Measured properties

compound, source, density [g/cm³]
"KSrBP2O8 (tetragonal, calculated from X-ray cell)", lab-measured, 3.1
NbC (theoretical (fully dense)), lab-measured, 7.82
"Pb9As4S15 (R3m, gratonite, calculated from X-ray cell)", lab-measured, 6.23
"U3O8 (orthorhombic, empirical density)", lab-measured, 8.34